Values from experiment

As measured, Fe (Im-3m, polycrystal, α, for V, 1028 to 1148 K) is found to have an activation energy of diffusion of 55.4 kcal/mol. As measured, Ti0.66Nb0.34 (for Nb, 1333 to 2023 K) is found to have an activation energy of diffusion of 50.5 kcal/mol. Ag0.935Cd0.065 (for Cd, 844 to 1195 K) was studied experimentally, and its activation energy of diffusion equals 40.48 kcal/mol. Cu (alloy 29.0 at% Zn, for Zn, 673 to 873 K) was studied experimentally, and its activation energy of diffusion equals 46 kcal/mol. PbO (α, for Pb, 673 to 873 K) was studied experimentally, and its activation energy of diffusion equals 66 kcal/mol. Cr0.18Fe0.82 (polycrystal, for Cr, 1123 to 1693 K) was studied experimentally, and its activation energy of diffusion equals 52.5 kcal/mol. Fe (Fm-3m, polycrystal, γ, for Mn, 1193 to 1553 K) was studied experimentally, and its activation energy of diffusion equals 62.5 kcal/mol. NaAlSiO4 (nepheline, anhydrous, gas exchange, for O) was studied experimentally, and its activation energy of diffusion equals 25 kcal/mol. Zn (for Ga, along c, 513 to 676 K) was studied experimentally, and its activation energy of diffusion equals 18.4 kcal/mol. BaSiO3 (for Ba) was studied experimentally, and its activation energy of diffusion equals 80 kcal/mol. KAlSi3O8 (orthoclase, natural homogeneous orthoclase, for Ar) was studied experimentally, and its activation energy of diffusion equals 43.8 kcal/mol. As measured, UO2.01 (self-diffusion, O/U = 2.01, for U) is found to have an activation energy of diffusion of 89 kcal/mol. As measured, Mg (polycrystal, for Ag, 749 to 894 K) is found to have an activation energy of diffusion of 28.5 kcal/mol. Ag (for Cu) was studied experimentally, and its activation energy of diffusion equals 46 kcal/mol. As measured, Ni (for Cu, 1048 to 1323 K) is found to have an activation energy of diffusion of 61.02 kcal/mol. Sn (for In, along c, 453 to 494 K) was studied experimentally, and its activation energy of diffusion equals 25.8 kcal/mol. In (for In, in the basal plane, 317 to 417 K) was studied experimentally, and its activation energy of diffusion equals 18.7 kcal/mol. As measured, Ge (for Ni, 973 to 1123 K) is found to have an activation energy of diffusion of 20.7 kcal/mol. As measured, Co (polycrystal, for Co, 1373 to 1678 K) is found to have an activation energy of diffusion of 67.7 kcal/mol. As measured, Fe0.912Ni0.088 (polycrystal, γ, for Ni) is found to have an activation energy of diffusion of 66.4 kcal/mol. As measured, Ag0.985Ge0.015 (polycrystal, for Ag, 973 to 1123 K) is found to have an activation energy of diffusion of 44 kcal/mol. As measured, Cu (for Au) is found to have an activation energy of diffusion of 44.9 kcal/mol. As measured, Al (for Fe, 823 to 909 K) is found to have an activation energy of diffusion of 46 kcal/mol. As measured, In (for In, 323 to 433 K) is found to have an activation energy of diffusion of 17.9 kcal/mol. As measured, Ag0.665Au0.134Pd0.204 (partial chemical diffusion coefficient, direct term, Ag as dependent component, for Au, 898 to 1313 K) is found to have an activation energy of diffusion of 50.7 kcal/mol. As measured, NiAl2O4 (for Cr) is found to have an activation energy of diffusion of 50 kcal/mol. KAlSi3O8 (orthoclase, for K) was studied experimentally, and its activation energy of diffusion equals 68.2 kcal/mol. As measured, Al (polycrystal, for Pb, 773 to 876 K) is found to have an activation energy of diffusion of 34.8 kcal/mol. As measured, Ge (for Ge, 1003 to 1189 K) is found to have an activation energy of diffusion of 69.4 kcal/mol. K (Im-3m, bcc, for Au) was studied experimentally, and its activation energy of diffusion equals 3.23 kcal/mol. H2O (polycrystal, ice, volume diffusion in small-grained ice, approximate, for Cs) was studied experimentally, and its activation energy of diffusion equals 8.8 kcal/mol. Pd0.8Ag0.2 (for H) was studied experimentally, and its activation energy of diffusion equals 5.35 kcal/mol.